Laboratory data

Researchers measured WCl5 and found that its formation enthalpy is -513 kJ/mol.
Researchers measured NaH (298 K) and found that its formation enthalpy is -56.28 kJ/mol.
Researchers measured CaV2O6 (298 K) and found that its formation enthalpy is -2335.5 kJ/mol.
When Fe2P (298 K) is measured, the formation enthalpy is -161 kJ/mol.
Researchers measured NbCl3 (Nb3Cl8 type, nonstoichiometric phase) and found that its formation enthalpy is -586 kJ/mol.
When TiAl is measured, the formation enthalpy is -75.32 kJ/mol.
When AlBr3 (298 K) is measured, the formation enthalpy is -531.4 kJ/mol.
When Th3P4 (relative to white phosphorus, 298 K) is measured, the formation enthalpy is -1195.1 kJ/mol.
When Eu2O3 (B-type) is measured, the formation enthalpy is -1641 kJ/mol.
When NiSi (298 K) is measured, the formation enthalpy is -83.9 kJ/mol.
When PbSO4 (Pnma, anglesite, 298 K) is measured, the formation enthalpy is -919.94 kJ/mol.
Researchers measured GaI3 (298 K) and found that its formation enthalpy is -238.1 kJ/mol.